{"formula": "Si (at 826.6 nm, derived from measured dielectric function)", "source": "lab-measured", "reflectance [%]": 32.7}
{"formula": "Ag (at 550 nm)", "source": "lab-measured", "reflectance [%]": 94}
{"formula": "ZnCr2S4 (Fd-3m, at 640 nm, kalininite, spinel, natural mineral with minor Cu, V and Sb)", "source": "lab-measured", "reflectance [%]": 33.8}
{"formula": "CaF2 (at 33000 nm, fluorite, residual-ray band)", "source": "lab-measured", "reflectance [%]": 83}
{"formula": "Cu2FeSnS4 (at 546 nm, stannite, in air, in the basal plane)", "source": "lab-measured", "reflectance [%]": 26}
{"formula": "MnOOH (at 550 nm, manganite (γ), middle principal value)", "source": "lab-measured", "reflectance [%]": 17}
{"formula": "Pd3Pb2 (P63/mmc, at 440 nm, plumbopalladinite, NiAs type, Rp, lesser principal reflectance, natural mineral)", "source": "lab-measured", "reflectance [%]": 46.2}
{"formula": "SnO2 (P42/mnm, at 700 nm, cassiterite, maximum)", "source": "lab-measured", "reflectance [%]": 12}
{"formula": "TiO2 (rutile, white light (3050 K source), relative to pyrite 54.5%, 298 K)", "source": "lab-measured", "reflectance [%]": 20.2}
{"formula": "Sn (I41/amd, at 580 nm, tetragonal, R2, lower of two polarisations)", "source": "lab-measured", "reflectance [%]": 81.9}
{"formula": "C (at 640 nm, graphite, R1, minimum for polarised light)", "source": "lab-measured", "reflectance [%]": 7.6}
{"formula": "RuS2 (at 589 nm, laurite, natural mineral, may contain some Os, Ir)", "source": "lab-measured", "reflectance [%]": 40.3}
{"formula": "Ge (at 619.9 nm, derived from ellipsometric dielectric constants)", "source": "lab-measured", "reflectance [%]": 49.5}
{"formula": "As4S5 (at 600 nm, uzonite, R2, polished section)", "source": "lab-measured", "reflectance [%]": 19.3}
{"formula": "Pb10Ag3Sb11S28 (Pnma, at 400 nm, owyheeite, R1, lower of two polarisations)", "source": "lab-measured", "reflectance [%]": 41.5}
{"formula": "CuPtBiS3 (P212121, at 650 nm, lisiguangite, R1, in air; natural, about 14% Pd on Pt site)", "source": "lab-measured", "reflectance [%]": 40.8}
{"formula": "Ni (film, at 260 nm, normal incidence, mirror coating)", "source": "lab-measured", "reflectance [%]": 38}
{"formula": "PdNiAs (at 580 nm, majakite)", "source": "lab-measured", "reflectance [%]": 55.2}
{"formula": "Pb5Sb4S11 (at 640 nm, boulangerite, monoclinic, polarised perpendicular to c (Rg), in the basal plane)", "source": "lab-measured", "reflectance [%]": 38}
{"formula": "Al (at 2000 nm, 99.5% purity)", "source": "lab-measured", "reflectance [%]": 97}
{"formula": "Pd2Sb (Cmc21, at 546 nm, naldrettite, R2, in air)", "source": "lab-measured", "reflectance [%]": 55.1}
{"formula": "FeAsS (at 420 nm, arsenopyrite, maximum)", "source": "lab-measured", "reflectance [%]": 53}
{"formula": "Cr (at 193 nm)", "source": "lab-measured", "reflectance [%]": 45}
{"formula": "FeS2 (Pnnm, polycrystal, at 600 nm, marcasite, mean over grains, unpolarised, in air)", "source": "lab-measured", "reflectance [%]": 48.3}
{"formula": "Sb (R-3m, at 580 nm, antimony, rhombohedral, R2, higher of two polarisations)", "source": "lab-measured", "reflectance [%]": 70.8}
{"formula": "SbAs (R-3m, at 580 nm, stibarsen, R2 of bireflectance pair, polished section)", "source": "lab-measured", "reflectance [%]": 65.9}
{"formula": "InAs (F-43m, at 619.9 nm, zincblende, derived from measured dielectric function)", "source": "lab-measured", "reflectance [%]": 37}
{"formula": "NaFeS2(H2O)2 (C2/c, at 580 nm, erdite, R1, minimum of bireflectance)", "source": "lab-measured", "reflectance [%]": 8.8}
{"formula": "Pb3Sn4FeSb2S14 (at 700 nm, cylindrite, R1, lower of two polarisations)", "source": "lab-measured", "reflectance [%]": 29}
{"formula": "Be (at 600 nm, smooth surface, 298 K)", "source": "lab-measured", "reflectance [%]": 41}
{"formula": "Tl4Hg3Sb2As8S20 (at 400 nm, vrbaite, R1, lower of two polarised reflectances)", "source": "lab-measured", "reflectance [%]": 45.8}
{"formula": "W (at 650 nm, polished, near-normal 15 deg incidence, 298 K)", "source": "lab-measured", "reflectance [%]": 51}